Measured properties

KCa4FSi8O20(H2O)8 (P4/mnc, apophyllite) | measured | unit cell a = 8.96 Å, c = 15.78 Å
Na3AlF6 (powder, monoclinic, precipitated at Na:Al:F = 3:1:8) | measured | unit cell a = 5.416 Å, b = 5.575 Å, c = 7.76 Å